Reported measurements

Q: What bulk modulus has been measured for Mg3Al2Si3O12 (Ia-3d, pyrope, isothermal)?
A: 179 GPa.

Task: give the experimental result for ZnGa2O4 (spinel).
Answer: bulk modulus 233 GPa

Q: What bulk modulus has been measured for Ho (298 K)?
A: 40.4 GPa.

Q: What bulk modulus has been measured for TiP2O7?
A: 42 GPa.

Q: What bulk modulus has been measured for Al2O3 (α, 298 K)?
A: 235 GPa.

Task: give the experimental result for CaTiO3 (perovskite, isotropic aggregate).
Answer: bulk modulus 177 GPa

Q: What bulk modulus has been measured for MnO (AF rB1 (rhombohedrally distorted B1))?
A: 162 GPa.

Q: What bulk modulus has been measured for Pr (polycrystal, 298 K)?
A: 29 GPa.

Q: What bulk modulus has been measured for Bi (298 K)?
A: 33 GPa.

Q: What bulk modulus has been measured for NaCl (halite, isothermal)?
A: 23.2 GPa.

Q: What bulk modulus has been measured for MgSiO3 (majorite)?
A: 167 GPa.

Task: give the experimental result for La0.8Rh4P12 (Im-3, powder, filled skutterudite, Murnaghan-Birch fit with B0' = 7.9294).
Answer: bulk modulus 125.97 GPa

Task: give the experimental result for CaO (lime, adiabatic, from single-crystal constants, 298 K).
Answer: bulk modulus 114.7 GPa

Q: What bulk modulus has been measured for CaCO3 (calcite)?
A: 67.26 GPa.

Task: give the experimental result for C70 (monoclinic, 185 K).
Answer: bulk modulus 13.1 GPa

Task: give the experimental result for RbBr (adiabatic, 298 K).
Answer: bulk modulus 13.81 GPa

Q: What bulk modulus has been measured for CaAl2Si2O8 (P-1, anorthite P-1, isothermal, K' fixed at 4, Al-Si order parameter 0.92)?
A: 83.3 GPa.

Task: give the experimental result for SiO2 (amorphous, fused silica).
Answer: bulk modulus 38 GPa

Q: What bulk modulus has been measured for Zr3N4 (cubic)?
A: 224 GPa.

Q: What bulk modulus has been measured for Al2O3 (corundum, isotropic polycrystalline average)?
A: 252.9 GPa.

Task: give the experimental result for Mo.
Answer: bulk modulus 280 GPa

Q: What bulk modulus has been measured for Zn4Si2O7(OH)2(H2O) (hemimorphite, isothermal, Birch-Murnaghan fit with pressure derivative fixed at 4)?
A: 70 GPa.

Task: give the experimental result for CaF2 (from measured single-crystal elastic constants).
Answer: bulk modulus 86 GPa

Q: What bulk modulus has been measured for SrTiO3 (polycrystal, cubic, 293 K)?
A: 183 GPa.